Reported measurements

Researchers measured AlN (film, c-axis oriented sputtered film, 298 K) and found that its elastic constant C33 is 370 GPa.
Researchers measured SiO2 (α-quartz) and found that its elastic constant C33 is 107 GPa.
When BeO (bromellite, 298 K) is measured, the elastic constant C33 is 494 GPa.
When LiTaO3 (298 K) is measured, the elastic constant C33 is 276 GPa.
When Sn (I41/amd, β (body-centered tetragonal)) is measured, the elastic constant C33 is 91 GPa.
When H2O (P63/mmc, ice Ih, isothermal, corrected from adiabatic data, 257 K) is measured, the elastic constant C33 is 15 GPa.
Researchers measured Ba(NO2)2(H2O) (hexagonal) and found that its elastic constant C33 is 30 GPa.
Researchers measured CdS (greenockite) and found that its elastic constant C33 is 95 GPa.
When Mg2SiO4 (forsterite (olivine), 298 K) is measured, the elastic constant C33 is 235 GPa.
When KNO3 (293 K) is measured, the elastic constant C33 is 20 GPa.
When C (graphite, along c) is measured, the elastic constant C33 is 36 GPa.
Researchers measured Zr (P63/mmc, α, hcp, adiabatic, 292.85 K) and found that its elastic constant C33 is 165 GPa.
When Mg2SiO4 (olivine (forsterite)) is measured, the elastic constant C33 is 249 GPa.